Measured properties

compound, source, bond length [Å]
"MnP4 (monoclinic 8-layer (8L), average over the six metal-P bonds, for Mn-P)", measured, 2.282
"NaAlSi2O6 (C2/c, jadeite, C-centered clinopyroxene, mean of 4, tetrahedral site, for Si-O)", measured, 1.625
"H2O (amorphous, high-density amorphous ice, for O-O)", measured, 2.8
"ClF3 (solid, longer of two bond lengths in T-shaped molecule, for Cl-F)", measured, 1.716
"Tl4PbTe3 (tetragonal, octahedral Pb site, apical distance, for Pb-Te)", measured, 3.26
"Ba2Zn2Fe12O22 (R-3m, Y-type hexaferrite, octahedral Fe(2) site, 3b, for Fe-O)", measured, 2.012
"CoSO4 (Cmcm, β, shorter of two distances, for Co-O)", measured, 2.016
"CdUO4 (R-3m, powder, α, for Cd-O)", measured, 2.42